Measured properties

(Ti0.99V0.01)2O3 (from liquid helium temperature data) by measurement -> Curie-Weiss temperature -0.8 K
V3O5 (fit above the metal-insulator transition) by measurement -> Curie-Weiss temperature -97 K
ZnFe0.5Mn1.5O4 (spinel, Curie-Weiss fit 100-900 K) by measurement -> Curie-Weiss temperature -285 K
NpB2C (R-3m, polycrystal, ThB2C type, modified Curie-Weiss fit, approximate) by measurement -> Curie-Weiss temperature 23 K
Dy2Ti2O7 (demagnetisation corrected) by measurement -> Curie-Weiss temperature 1.2 K
MnF2 (approximate) by measurement -> Curie-Weiss temperature -80 K
NdCoSi2 (Cmcm, CeNiSi2 type) by measurement -> Curie-Weiss temperature -28 K
Mn3Mo3C (η-carbide type) by measurement -> Curie-Weiss temperature -65 K